- PbF2 (Fm-3m, fluorite, Hill average of single-crystal elastic constants, 300 K): shear modulus (measured) 23 GPa
- Ba (Im-3m, bcc, 293 K): shear modulus (measured) 6.5 GPa
- Al2O3 (ceramic): shear modulus (measured) 154 GPa
- CoO (Fm-3m, rock salt, Hill average from single-crystal constants, 303 K): shear modulus (measured) 72 GPa
- Pb (approximate value): shear modulus (measured) 5.5 GPa
- Na0.7WO3 (cubic, Hill average of measured adiabatic single-crystal elastic constants, 436 K): shear modulus (measured) 110 GPa
- MgO(Al2O3)2.6 (spinel, 298 K): shear modulus (measured) 115 GPa
- MnO (isotropic average, 500 K): shear modulus (measured) 64 GPa
- Zn (291 K): shear modulus (measured) 34 GPa
- Ti (P63/mmc, polycrystal, hcp): shear modulus (measured) 43 GPa
- Cu (300 K): shear modulus (measured) 48 GPa
- Co (P63/mmc, α, hcp): shear modulus (measured) 75 GPa
- Fe (α, Hill average from single-crystal moduli, 298 K): shear modulus (measured) 82 GPa
- Ti (220 K): shear modulus (measured) 46 GPa
- Fe (industrial pure iron): shear modulus (measured) 81 GPa
- Zn: shear modulus (measured) 36 GPa